C (graphite, for Ni, in the basal plane, 813 to 1193 K) | lab-measured | diffusion prefactor D0 102 cm²/s
SiO2 (polycrystal, P powder source, sealed tube, oxide crystallized, for P, 1043 to 1368 K) | lab-measured | diffusion prefactor D0 7.4e-14 cm²/s
Fe3O4 (magnetite, self-diffusion, for Fe, 1173 to 1473 K) | lab-measured | diffusion prefactor D0 0.000349 cm²/s
Tl (P63/mmc, hcp, for Au, along a) | lab-measured | diffusion prefactor D0 0.00053 cm²/s
Cu (Fm-3m, fcc, for Ag) | lab-measured | diffusion prefactor D0 0.63 cm²/s
InP (F-43m, zinc blende, for P, 1173 to 1273 K) | lab-measured | diffusion prefactor D0 7e+10 cm²/s
Fe (γ, for Be, 1373 to 1623 K) | lab-measured | diffusion prefactor D0 0.33 cm²/s
Te (for Se) | lab-measured | diffusion prefactor D0 0.026 cm²/s
Si (for Ti, 1223 to 1473 K) | lab-measured | diffusion prefactor D0 0.0145 cm²/s
Ag (for Zn, 1058 to 1168 K) | lab-measured | diffusion prefactor D0 0.532 cm²/s
Pd0.85Ni0.15 (for T) | lab-measured | diffusion prefactor D0 0.0039 cm²/s
Ti (Im-3m, β, below about 1200 C, for P) | lab-measured | diffusion prefactor D0 0.00362 cm²/s
Si0.88Ge0.12 (film, relaxed MBE layer, for B, 1073 to 1198 K) | lab-measured | diffusion prefactor D0 0.24 cm²/s
Ag (for Ru) | lab-measured | diffusion prefactor D0 180 cm²/s
Al (for Cu) | lab-measured | diffusion prefactor D0 0.15 cm²/s
Ni (for Ni) | lab-measured | diffusion prefactor D0 2.5 cm²/s
Co (polycrystal, ferromagnetic range, for Mn, 1133 to 1378 K) | lab-measured | diffusion prefactor D0 0.0315 cm²/s
Pd (chemical diffusion, for H, 473 to 973 K) | lab-measured | diffusion prefactor D0 0.0043 cm²/s
Ni0.751Cr0.229W0.02 (for Fe, 1223 to 1523 K) | lab-measured | diffusion prefactor D0 160 cm²/s
Ni0.65Fe0.35 (Fe percentage not stated as atomic or weight, for Ni, 1087 to 1473 K) | lab-measured | diffusion prefactor D0 0.0167 cm²/s
Si (intrinsic, low dopant concentration, for As) | lab-measured | diffusion prefactor D0 22.9 cm²/s
CsCl (polycrystal, α, pressed powder, for Cs, 738 to 893 K) | lab-measured | diffusion prefactor D0 0.1 cm²/s
Zn0.995Cu0.005 (for Zn, along c) | lab-measured | diffusion prefactor D0 0.035 cm²/s
Ag (for Ne, 1073 to 1213 K) | lab-measured | diffusion prefactor D0 2.5 cm²/s